Measured properties

AgGaS2 (I-42d, chalcopyrite, direct) | experimental | band gap 2.6 eV
GaSe (indirect, 298 K) | experimental | band gap 1.9 eV
Cu2V2O7 (sonication-assisted sol-gel sample) | experimental | band gap 2.2 eV
InP (approximate value, 298 K) | experimental | band gap 1.3 eV
Bi20TiO32 | experimental | band gap 2.4 eV
Cu2ZnSnSe4 (I-4, kesterite) | experimental | band gap 0.9 eV
TiO2 (rutile) | experimental | band gap 3.0 eV
ZnTe (F-43m, sphalerite, direct, 298 K) | experimental | band gap 2.3 eV
PbTe (Fm-3m, NaCl type, direct, low temperature) | experimental | band gap 0.2 eV
NiO (approximate, photoemission and inverse photoemission) | experimental | band gap 4.0 eV
Be0.14Zn0.86O (film) | experimental | band gap 3.6 eV
Y2O3 (approximate) | experimental | band gap 5.6 eV
Si (Fd-3m, diamond) | experimental | band gap 1.2 eV
AlAs (F-43m, zincblende, indirect, 4 K) | experimental | band gap 2.2 eV
BiTaO4 | experimental | band gap 2.6 eV
GaAs (direct E0 gap, Varshni fit extrapolated to 0 K, spectroscopic ellipsometry, 0 K) | experimental | band gap 1.5 eV
CdS (hexagonal, direct, 300 K) | experimental | band gap 2.4 eV
CuInSe2 (film, Cu/In = 0.94, selenized sputtered precursor) | experimental | band gap 1.0 eV
Cu2O (0 K) | experimental | band gap 2.0 eV
CdSe (n-type electrode) | experimental | band gap 1.7 eV
AgI | experimental | band gap 2.8 eV
GaAs (zincblende, not room temperature) | experimental | band gap 1.5 eV
AlAs (indirect, 0 K) | experimental | band gap 2.3 eV
SnSe | experimental | band gap 1.0 eV